As measured, W3Ru2 (sigma, approximate composition, phase stable only above 1650 C) is found to have a unit cell of a = 9.55 Å.

As measured, Cs2ThCl6 (P-3m1, K2GeF6 type) is found to have a unit cell of a = 7.59 Å, c = 6.03 Å.